{"formula": "Y3Al5O12 (Ia-3d, at 1060 nm, garnet, Nd-doped)", "source": "lab-measured", "refractive index": 1.815}
{"formula": "Zn2(AsO4)(OH) (at 589 nm, adamite, greatest principal value)", "source": "lab-measured", "refractive index": 1.763}
{"formula": "MgAl2O4 (Fd-3m, at 589 nm, spinel, gemstone, sample reading)", "source": "lab-measured", "refractive index": 1.72}
{"formula": "Mg3.5Al9Si1.5O20 (P21/c, at 589 nm, sapphirine, natural crystal, about 4% of Mg replaced by Fe, middle principal value)", "source": "lab-measured", "refractive index": 1.7088}
{"formula": "BaSnSi3O9 (at 589 nm, pabstite, along c)", "source": "lab-measured", "refractive index": 1.674}
{"formula": "Ca0.86Fe1.14Si2O6 (at 589 nm, clinopyroxene, least principal value)", "source": "lab-measured", "refractive index": 1.737}
{"formula": "NaCl (at 27300 nm)", "source": "lab-measured", "refractive index": 1.175}
{"formula": "ZnAl2O4 (Fd-3m, at 589 nm, gahnite)", "source": "lab-measured", "refractive index": 1.8}